[experimental] Cu2ZnSnS4 (film, 3d5/2, for Sn): core-level binding energy = 486.8 eV
[experimental] Y (4p1/2, for Y): core-level binding energy = 24.4 eV
[experimental] NiF2 (2p3/2 main peak, for Ni): core-level binding energy = 857.2 eV
[experimental] MgO (2p, relative to vacuum, charging corrected, for Mg): core-level binding energy = 54.1 eV